Experimental results

As measured, Mo (bcc) is found to have a shear modulus of 126 GPa.

Be (P63/mmc, hcp) was studied experimentally, and its shear modulus equals 143 GPa.

SiC (F-43m, β) was studied experimentally, and its shear modulus equals 186 GPa.

As measured, B4C (ceramic, pressureless sintered, porosity below 2%, 22.5 mass% C (slight carbon excess)) is found to have a shear modulus of 166 GPa.

As measured, Au is found to have a shear modulus of 26 GPa.

Pt (wire, 78 K) was studied experimentally, and its shear modulus equals 61 GPa.

As measured, CsBr (Hill average of single-crystal elastic constants, 298 K) is found to have a shear modulus of 8.9 GPa.

SiO2 (quartz, isotropic mean value for mineral) was studied experimentally, and its shear modulus equals 44 GPa.